Measured properties

As measured, MgO (cubic) is found to have a Young's modulus of 303 GPa.
As measured, Ca (Fm-3m, fcc) is found to have a Young's modulus of 20.6 GPa.
MgAl2O4 (polycrystal, spinel, 293 K) was studied experimentally, and its Young's modulus equals 275 GPa.
CdTe (F-43m, zincblende, isotropic polycrystal average) was studied experimentally, and its Young's modulus equals 41 GPa.
As measured, SiC (ceramic, sintered substrate) is found to have a Young's modulus of 407 GPa.
HgTe (F-43m, zincblende, on (111) plane, along in (111) plane) was studied experimentally, and its Young's modulus equals 40.3 GPa.
Ru (P63/mmc, hcp) was studied experimentally, and its Young's modulus equals 432 GPa.
As measured, Al2O3 (ceramic, hot-pressed, 99.7% dense) is found to have a Young's modulus of 404 GPa.
Mg (polycrystal, powder metallurgy, hot extruded, 298 K) was studied experimentally, and its Young's modulus equals 41.2 GPa.
As measured, Mn80.1Ni19.9 (polycrystal, 293 K) is found to have a Young's modulus of 98 GPa.
Fe (Im-3m, bcc, along [100]) was studied experimentally, and its Young's modulus equals 120 GPa.
Mo (annealed) was studied experimentally, and its Young's modulus equals 330 GPa.
As measured, TiN (Fm-3m, NaCl type) is found to have a Young's modulus of 390 GPa.
Fe (α, along [111]) was studied experimentally, and its Young's modulus equals 290 GPa.
As measured, Al2O3 (ceramic, 99.8% Al2O3, 0.2% MgO, 96% dense, 973 K) is found to have a Young's modulus of 353 GPa.
As measured, Ca5(PO4)3F (fluorapatite, mineral) is found to have a Young's modulus of 120 GPa.